Experiment gives EuSe (Fm-3m, cubic, optical absorption) a pressure slope of the gap of -84 meV/GPa. Experiments find that CdSnP2 (I-42d, absorption, 300 K) has a pressure slope of the gap of 73 meV/GPa. Experiment gives GaN (film, hexagonal, homoepitaxial layer, linear coefficient of parabolic fit, reflectance under pressure, 10 K) a pressure slope of the gap of 43 meV/GPa. Experiments find that Si (amorphous) has a pressure slope of the gap of 2.5 meV/GPa. Experiments find that CuIn5S8 (spinel, indirect gap, optical absorption, 298 K) has a pressure slope of the gap of 61 meV/GPa. Experiment gives RbI (Fm-3m, NaCl structure, from exciton energy shift) a pressure slope of the gap of 197 meV/GPa. Experiments find that PbTe (halite) has a pressure slope of the gap of -70 meV/GPa. Experiment gives InP (5e+15 carriers per cm³, direct gap, n-type, linear coefficient of quadratic fit, 298 K) a pressure slope of the gap of 84 meV/GPa. Experiment gives In0.53Ga0.47As (direct gap, photoluminescence, 300 K) a pressure slope of the gap of 110 meV/GPa. Experiments find that GaAs (direct gap, linear coefficient of quadratic fit, optical absorption, 298 K) has a pressure slope of the gap of 108 meV/GPa. Experiments find that GaSb has a pressure slope of the gap of 145 meV/GPa. Experiments find that InAs (direct gap) has a pressure slope of the gap of 102 meV/GPa.